{"formula": "Al0.18Ga0.82N (donor, for Si)", "source": "experimental", "defect level below the conduction band [eV]": 0.054}
{"formula": "Si (n-type, only after slow cooling, for Mn cluster)", "source": "experimental", "defect level below the conduction band [eV]": 0.21}
{"formula": "Si (deep recombination level, for Au)", "source": "experimental", "defect level below the conduction band [eV]": 0.54}
{"formula": "Si (dislocation band, deformed n-type, for Lomer dislocation)", "source": "experimental", "defect level below the conduction band [eV]": 0.35}